{"formula": "SmTaTi0.6Zr0.4O6 (ceramic, microwave frequency)", "source": "measured", "static permittivity": 28.9}